formula, source, hyperfine field [kOe]
"Ca2Fe2O5 (octahedral site, for Fe, 295 K)", experimental, 509
"La0.6Sr0.4FeO3 (R-3c, rhombohedral, Fe(3-x)+ sextet 1, oxygen-deficient, quenched in CO/CO2 10:90, for Fe, 130 K)", experimental, 555.8
Pt0.03Fe0.97 (for Pt), experimental, 1190
"CaTi0.50Fe0.50O2.75 (tetrahedral site, for Fe, 4.2 K)", experimental, 420
"Au0.843Fe0.157 (polycrystal, approximate average, subspectrum I, infinite ferromagnetic Fe clusters, as-quenched foil, for Fe, 4.2 K)", experimental, 313
"Fe3O4 (Fe3+ A + B sites, natural sample, for Fe, 77 K)", experimental, 514
"Fe2C (ε-carbide, hexagonal, second of three components, catalytically synthesized at 160 C, for Fe)", experimental, 170
"Ni (dilute Pd impurity in Ni host, for Pd)", experimental, 194
"AgFe2S3 (argentopyrite, six-peak spectrum 2, for Fe, 300 K)", experimental, 279
"Ce0.98La0.02RhIn5 (In(1) site, zero applied field, antiferromagnetically ordered state, for In)", experimental, 1.26
"Cd0.2Fe2.8O4 (Fd-3m, polycrystal, spinel, A (tetrahedral) site, for Fe, 298 K)", experimental, 481
"CaMnO3 (at Sn impurity nuclei, value for 0 K, field negative, for Sn, 0 K)", experimental, 75
"Fe3O4 (film, magnetite, higher-field sextet, laser-treated steel surface A1, for Fe, 298 K)", experimental, 490
"(Fe0.77Al0.23)2O3 (for Fe, 298 K)", experimental, 495
"Y2.9Ce0.1Fe5O12 (Ia-3d, powder, garnet, tetrahedral 24d site, for Fe, 298 K)", experimental, 399
"Fe3(PO4)2(OH)2(H2O)6 (ferrostrunzite, Fe3+ at Fe(2) or Fe(1) site, component S2, most probable field, for Fe, 22 K)", experimental, 444
"Fe (at W impurity, 0.5-5 at.% W in iron, for W, 4.2 K)", experimental, 708
"Ni (Fe-57 impurity in Ni host, for Fe, 0 K)", experimental, 280
Fe (for Fe), experimental, 339
"Tm3Fe5O12 (garnet, tetrahedral site, for Fe, 303 K)", experimental, 387
"Co (at impurity nucleus in host metal, for Cu, 282 K)", experimental, 157.5
"Fe3Ge (cubic, approximate, for Fe, 298 K)", experimental, 240
"Cr1.8Fe0.2O3 (R-3c, corundum, for Fe, 77 K)", experimental, 410
"Fe0.926Ni0.067Co0.007 (kamacite, phase in Dronino meteorite, for Fe, 295 K)", experimental, 339.6